Experimental results

In the laboratory, CIr2W3 (face-centred cubic (cF*)) shows a superconducting temperature of 2.1 K.
In the laboratory, Nb3Os2 (P42/mnm, CrFe type (tP30)) shows a superconducting temperature of 1.85 K.
In the laboratory, Ge0.963Te (f.c.c.) shows a superconducting temperature of 0.17 K.
In the laboratory, YBa2Cu3O7 (nominal O7, oxygen content not determined) shows a superconducting temperature of 92 K.
In the laboratory, In0.75Tl0.25 shows a superconducting temperature of 3.36 K.
According to lab measurements, NbN (Fm-3m, B1, listed as NbN1-x) has a superconducting temperature of 17.3 K.
According to lab measurements, MoC (cubic, rapidly quenched from melt) has a superconducting temperature of 13 K.
According to lab measurements, Nb3Sn (zero magnetic field) has a superconducting temperature of 18.05 K.